composition	unit cell (experimental)
SiC (P63mc, moissanite, 6 formula units per cell)	a = 3.08 Å, c = 15.07 Å
Ba3Al2N4 (orthorhombic)	a = 6.179 Å, b = 10.052 Å, c = 10.23 Å